According to lab measurements, NaMnSb (P4/nmm, Cu2Sb type, for Mn-Mn) has a bond length of 3.2 Å.

In the laboratory, WO2 (distorted rutile, short metal-metal distance in pairs along rutile c axis, for W-W) shows a bond length of 2.5 Å.

According to lab measurements, Br2Sb3F16 (within Br2+ cation, for Br-Br) has a bond length of 2.1 Å.

According to lab measurements, CaMgSi2O6 (C2/c, diopside, mean of 6 bonds, M1 site, for Mg-O) has a bond length of 2.1 Å.